By experiment, one obtains for CeP2O7 (Pa-3, cubic) a unit cell of a = 25.74 Å.
Measurements on Na2Si2O5 (orthorhombic) yield a unit cell of a = 6.44 Å.
By experiment, one obtains for NaF (villiaumite) a unit cell of a = 4.619 Å.
By experiment, one obtains for CuAl2 (θ (tetragonal)) a unit cell of a = 6.06 Å, c = 4.87 Å.